Reported measurements

Measurements on C (Fd-3m, film, diamond, polycrystalline film, 303 to 623 K) yield a linear thermal expansion coefficient of 2.5 10⁻⁶/K.

Measurements on Ni (293 to 473 K) yield a linear thermal expansion coefficient of 13.5 10⁻⁶/K.

Measurements on Si3N4 (β, average value) yield a linear thermal expansion coefficient of 3.4 10⁻⁶/K.

By experiment, one obtains for LiAlSiO4 (high-eucryptite, in the basal plane) a linear thermal expansion coefficient of 8 10⁻⁶/K.

Measurements on Cr (298 K) yield a linear thermal expansion coefficient of 4.63 10⁻⁶/K.

By experiment, one obtains for Pt (mean linear, 273 to 373 K) a linear thermal expansion coefficient of 8.9 10⁻⁶/K.

By experiment, one obtains for Mg (P63/mmc, hcp (A3), mean, 293 to 373 K) a linear thermal expansion coefficient of 26 10⁻⁶/K.

Measurements on MoBe12 yield a linear thermal expansion coefficient of 12 10⁻⁶/K.